Bi2Te3 (room temperature to near melting point, for Cu, in the basal plane) by measurement -> activation energy of diffusion 0.21 eV
Si (annealed in N2 atmosphere, for P, 1083 to 1373 K) by measurement -> activation energy of diffusion 2.74 eV
Ge (interstitial, for Fe) by measurement -> activation energy of diffusion 1.08 eV
NaAlSi3O8 (plagioclase, in air, for Rb, along perpendicular to [010]) by measurement -> activation energy of diffusion 2.9331 eV
Ge (for Ga) by measurement -> activation energy of diffusion 3.1 eV
Ti (α, for N, 1473 to 1723 K) by measurement -> activation energy of diffusion 2.4284 eV
BeO (for O, 1833 to 2003 K) by measurement -> activation energy of diffusion 2.97 eV
Au (low-temperature self-diffusion, approximate, for Au) by measurement -> activation energy of diffusion 1.75 eV